Values from experiment

- K3NdI6: heat of fusion (lab-measured) 31.2 kJ/mol
- K2CO3 (enthalpy term of linear free energy of melting): heat of fusion (lab-measured) 28 kJ/mol
- Ni: heat of fusion (lab-measured) 17.15 kJ/mol
- BeCl2: heat of fusion (lab-measured) 8.66 kJ/mol
- MgSiO3 (enthalpy term of linear Gibbs energy of fusion): heat of fusion (lab-measured) 75.3 kJ/mol
- FeCl2: heat of fusion (lab-measured) 42.83 kJ/mol
- LiBO2: heat of fusion (lab-measured) 34.6 kJ/mol
- TlBr (cubic): heat of fusion (lab-measured) 16.4 kJ/mol
- Se: heat of fusion (lab-measured) 6.7 kJ/mol
- K2CO3 (hexagonal): heat of fusion (lab-measured) 27.61 kJ/mol
- Pd: heat of fusion (lab-measured) 16.6 kJ/mol
- MgO: heat of fusion (lab-measured) 79 kJ/mol
- SO2 (Aea2): heat of fusion (lab-measured) 7.4 kJ/mol
- Na2CO3: heat of fusion (lab-measured) 29.665 kJ/mol
- HBO2: heat of fusion (lab-measured) 14.3 kJ/mol
- Mo2C (hexagonal): heat of fusion (lab-measured) 70.3 kJ/mol
- MoO3 (Pnma, orthorhombic): heat of fusion (lab-measured) 48.9 kJ/mol
- Zn: heat of fusion (lab-measured) 7.343 kJ/mol
- CaSO4 (anhydrite): heat of fusion (lab-measured) 28.03 kJ/mol
- ICl: heat of fusion (lab-measured) 11.6 kJ/mol
- LaBr3 (hexagonal): heat of fusion (lab-measured) 54 kJ/mol
- SiO2: heat of fusion (lab-measured) 8.54 kJ/mol
- KAlSi3O8 (sanidine, metastable congruent melting at 1473 K): heat of fusion (lab-measured) 56 kJ/mol
- Ba: heat of fusion (lab-measured) 7.7 kJ/mol
- Li2B4O7: heat of fusion (lab-measured) 120 kJ/mol
- Co: heat of fusion (lab-measured) 16.192 kJ/mol
- Ce (beta, cubic): heat of fusion (lab-measured) 5.18 kJ/mol
- Fe (enthalpy term of linear free energy of melting): heat of fusion (lab-measured) 13.8 kJ/mol
- Dy: heat of fusion (lab-measured) 11.1 kJ/mol
- TiO2 (P42/mnm, rutile): heat of fusion (lab-measured) 57.99 kJ/mol
- Zr: heat of fusion (lab-measured) 20.92 kJ/mol
- NaCN: heat of fusion (lab-measured) 15.481 kJ/mol